Band-gap energy
- SnIn4S8: 2.0 eV
- In(PO3)3: 5.6 eV